Values from experiment

Q: What bond length has been measured for GdCo2 (Laves phase, for Gd-Gd)?
A: 3.14 Å.

Q: What bond length has been measured for AlPO4(H2O)1.5 (Pbca, mean for tetrahedral Al(1), for Al-O)?
A: 1.734 Å.

Task: give the experimental result for LiNO3 (R-3c, calcite type, for Li-O).
Answer: bond length 2.19 Å

Q: What bond length has been measured for ErAs (Fm-3m, NaCl type (B1), for Er-As)?
A: 2.867 Å.